Laboratory data

| formula | refractive index, measured |
|---|---|
| GaP (at 560 nm) | 3.45 |
| Sr(OH)2(H2O)8 (P4/ncc, at 589 nm, tetragonal, in the basal plane) | 1.4991 |
| HFe3Al2(PO4)4F(H2O)18 (at 589 nm, mcauslanite, least principal value) | 1.522 |
| Ta (at 729 nm) | 1.24 |
| Ca4Al8Si16O48(H2O)16 (at 589 nm, laumontite, least principal value) | 1.508 |
| SiO2 (at 1000 nm, α, quartz, in the basal plane) | 1.535 |
| Y2O3 (film, sputtered film, visible range) | 1.9 |
| ZnSe (polycrystal, at 4000 nm) | 2.434 |
| SrO (at 589 nm, made by fusion) | 1.87 |
| NH4NO3 (at 589 nm, tetragonal, greatest principal value) | 1.585 |
| KH2AsO4 (at 656 nm, in the basal plane) | 1.5632 |
| ZnTe (at 1064 nm) | 2.79 |
| Ca5(SiO4)2F2 (at 589 nm, greatest principal value) | 1.608 |
| PbF2 | 1.82 |
| Au (at 10600 nm) | 7.4 |
| Al2O3 (at 589 nm, sapphire, greatest principal value) | 1.77 |
| KNO3 (Pnma, at 687 nm, niter, greatest principal value) | 1.4994 |
| Ca7(PO4)2(SiO4)2 (at 589 nm, nagelschmidtite, greatest principal value) | 1.661 |
| Rb2Mg(SO4)2(H2O)6 (at 589 nm, Tutton's salt, least principal value) | 1.4672 |
| Ag (film, at 1000 nm, evaporated mirror coating) | 0.129 |
| LiAlSi2O6 (at 589 nm, β-spodumene, in the basal plane) | 1.516 |
| Fe3O4 (magnetite, visible) | 2.42 |
| LiB3O5 (Pna21, at 365 nm, middle principal value) | 1.625 |
| Fe3(PO4)2(H2O)8 (at 589 nm, greatest principal value) | 1.6294 |
| Ca2Mg3Al2Si6Al2O22(OH)2 (at 589 nm, tschermakite, greatest principal value) | 1.657 |
| CaMg0.9Ti0.1Al0.2Si1.8O6 (at 589 nm, diopside, 11 wt% CaTiAl2O6 in diopside, greatest principal value) | 1.718 |
| RbCl (at 300 nm) | 1.549 |
| MgSiO3 (at 589 nm, enstatite, single value) | 1.65 |
| KIO2F2 (at 1064 nm, greatest principal value) | 1.597 |
| Be2(BO3)(OH)(H2O) (at 589 nm, berborite, in the basal plane) | 1.58 |
| CdSe (film, at 10000 nm) | 2.4 |
| PbMoO4 (at 589 nm, wulfenite, anisotropic crystal) | 2.4 |